| formula | superconducting temperature [K], measured |
|---|---|
| YBa2Cu3O7 (film, Y-123, offset temperature, highest of 30 sputtered c-axis films on SrTiO3) | 88.7 |
| Rb3Ba3C60 (bcc) | 2 |
| MoN (Fm-3m, film, B1 (rock-salt), onset, highest of sputtered films, N-vacancies and interstitials present) | 12.7 |
| Ti3Sb (Pm-3n, A15) | 6.5 |